Task: give the experimental result for Pb.
Answer: transverse speed of sound 0.89 km/s

Task: give the experimental result for ZnO (zincite, along c, 293 K).
Answer: transverse speed of sound 2.84 km/s

Q: What transverse speed of sound has been measured for CaCO3 (aragonite, isotropic polycrystal average)?
A: 3.64 km/s.

Q: What transverse speed of sound has been measured for ZnS (α, along [001])?
A: 2.63 km/s.

Q: What transverse speed of sound has been measured for Mg3Al2Si3O12 (pyrope, zero-pressure intercept of fit, preliminary, 298 K)?
A: 5.06 km/s.

Task: give the experimental result for CdSe.
Answer: transverse speed of sound 1.59 km/s

Q: What transverse speed of sound has been measured for KAl3Si3O10(OH)2 (muscovite, mean value for mineral)?
A: 3.36 km/s.

Task: give the experimental result for TiO2 (P42/mnm, rutile, polarised along [001], along [110], 293 K).
Answer: transverse speed of sound 5.389 km/s